Experimental results

[experimental] YF3 (film, at 248 nm): refractive index = 1.54
[experimental] Pt(NH3)2(NO2)2BrCl (isomer with NH3 trans to NH3, greatest principal value): refractive index = 1.95
[experimental] K2Cd(NO2)4 (at 589 nm, middle principal value): refractive index = 1.565
[experimental] Tl2Fe(SO4)2(H2O)6 (at 589 nm, middle principal value): refractive index = 1.6093
[experimental] (NH4)2Mn(BeF4)2(H2O)6 (at 589 nm, middle principal value): refractive index = 1.386
[experimental] CdGeP2 (at 10600 nm, tetragonal, in the basal plane): refractive index = 3.1422
[experimental] ZnK2(SO4)2(H2O)6 (at 589 nm, greatest principal value, 298 K): refractive index = 1.4969
[experimental] ZrSiO4 (I41/amd, at 589 nm, zircon, mean of the principal indices): refractive index = 1.952
[experimental] KAlSi3O8 (C2/m, at 589 nm, orthoclase, least principal value): refractive index = 1.517
[experimental] Na3Fe(SO4)3(H2O)3 (at 589 nm, middle principal value): refractive index = 1.558
[experimental] Zr (polycrystal, at 443 nm): refractive index = 1.4
[experimental] CaF2 (polycrystal, pressed infrared optical material): refractive index = 1.3